formula, source, unit cell
NaTaO3 (E2_1 (perovskite type)), measured, a = 3.89 Å
Te (hexagonal), measured, "a = 4.45 Å, c = 5.91 Å"
"ZnTm2S4 (olivine type, along a)", measured, a = 13.227 Å
"Ti3Sn0.62Al0.38C2 (P63/mmc, polycrystal, 312 MAX phase)", measured, "a = 3.105 Å, c = 18.604 Å"
"Zn (P63/mmc, hcp)", measured, "a = 2.658 Å, c = 4.934 Å"
"BeO (P63mc, wurtzite, 1298 K)", measured, "a = 2.72 Å, c = 4.43 Å"
"LaAlO3 (pseudocubic cell, substrate)", measured, a = 3.789 Å
"BN (P63/mmc, h-BN, prepared from amorphous BN in N2, 297 K)", measured, a = 2.507 Å
MgO (periclase), measured, a = 4.21 Å
CuBr, measured, a = 5.69 Å
Ca2Si (C23 (PbCl2 type)), measured, "a = 7.667 Å, b = 4.799 Å, c = 9.002 Å"
"Ti2O (P-3m1, anti-CdI2 type, 298 K)", measured, a = 2.959 Å